Measured properties

## CuCl2 (298 K)
Experimental results
formation enthalpy: -205.9 kJ/mol

## RuO2 (tetragonal, 298 K)
Experimental results
formation enthalpy: -305 kJ/mol

## BeI2(H2S)2 (298.15 K)
Experimental results
formation enthalpy: -292.04 kJ/mol

## ZrFe2
Experimental results
formation enthalpy: -75 kJ/mol

## BaAl2O4
Experimental results
formation enthalpy: -2326 kJ/mol

## Sb4O6 (298.15 K)
Experimental results
formation enthalpy: -1441 kJ/mol

## ZnSiAs2
Experimental results
formation enthalpy: -92.9 kJ/mol

## SiO2 (low-temperature quartz, 298 K)
Experimental results
formation enthalpy: -911.5 kJ/mol

## PbTiO3 (macedonite, 298.15 K)
Experimental results
formation enthalpy: -1198.7 kJ/mol

## TmI3
Experimental results
formation enthalpy: -582 kJ/mol

## Ca3N2
Experimental results
formation enthalpy: -429.3 kJ/mol

## NiBr2 (298 K)
Experimental results
formation enthalpy: -226 kJ/mol

## Ag2SO4 (298 K)
Experimental results
formation enthalpy: -716.4 kJ/mol

## Ca3Al2(OH)12 (hydrogarnet, 298 K)
Experimental results
formation enthalpy: -5537.3 kJ/mol

## LiAlH4 (298.15 K)
Experimental results
formation enthalpy: -116.3 kJ/mol

## Sr2SiO4 (298 K)
Experimental results
formation enthalpy: -2302.9 kJ/mol

## BeI2(NH3)6 (298.15 K)
Experimental results
formation enthalpy: -1034.3 kJ/mol

## ZnS (F-43m, sphalerite, 298.15 K)
Experimental results
formation enthalpy: -204.1 kJ/mol

## PbO (yellow form, 298.15 K)
Experimental results
formation enthalpy: -217.8 kJ/mol

## AgBr (cubic, 298 K)
Experimental results
formation enthalpy: -101 kJ/mol

## ReBr3 (298 K)
Experimental results
formation enthalpy: -165 kJ/mol

## HgS (red (cinnabar))
Experimental results
formation enthalpy: -57.7 kJ/mol

## NiS (millerite, 298.15 K)
Experimental results
formation enthalpy: -82 kJ/mol

## CuF2 (298 K)
Experimental results
formation enthalpy: -549.2 kJ/mol